composition & method & standard entropy [J/(mol K)] \\
\hline
Ca3Al2(OH)12 (hydrogarnet, 298 K) & experiment & 419 \\
S (α (orthorhombic), 298.15 K) & experiment & 32.056 \\
PdCl2 (298.15 K) & experiment & 104.1 \\
Ti & experiment & 30.36 \\
As2O3 (arsenolite, 298 K) & experiment & 108.3 \\
PuC (Fm-3m, NaCl type) & experiment & 74.8 \\
FeCl2 (hexagonal, 298 K) & experiment & 119.7 \\
BeS (cubic) & experiment & 34 \\